formula, source, thermal conductivity [W/(m K)]
SiC, lab-measured, 330
B4C, lab-measured, 26
"Au (film, plating)", lab-measured, 292
Bi (473 K), lab-measured, 7.2
"Ge2Sb2Te5 (polycrystal, crystallized)", lab-measured, 0.53
InP (298 K), lab-measured, 67
"SiO2 (amorphous, film, sputtered, density 2220 kg/m3, 298 K)", lab-measured, 1
Ti, lab-measured, 22
"Pd (highest-purity specimen, 300 K)", lab-measured, 78
"CaF2 (Fm-3m, fluorite, 366 K)", lab-measured, 7.6
Mn (200 K), lab-measured, 7.2
TiN0.83 (100 K), lab-measured, 7.5